Values from experiment

formula	unit cell (measured)
Na15Pb4 (cubic)	a = 13.317 Å
Nb2C (P63/mmc, Fe2N type)	a = 3.127 Å, c = 4.972 Å